Sb2S3 (Pnma, orthorhombic) was studied experimentally, and its band gap equals 1.7 eV.

Mg2Sn (Fm-3m, antifluorite, 298 K) was studied experimentally, and its band gap equals 0.21 eV.

AgBiS2 (approximate experimental value) was studied experimentally, and its band gap equals 1.0 eV.

AlAs (F-43m, zincblende, indirect, optical, 0 K) was studied experimentally, and its band gap equals 2.23 eV.

As measured, ZnSe (zincblende) is found to have a band gap of 2.68 eV.

As measured, ZnS (286 K) is found to have a band gap of 3.65 eV.

As measured, ZnO is found to have a band gap of 3.44 eV.

As measured, SiC (4H, 77 K) is found to have a band gap of 3.3 eV.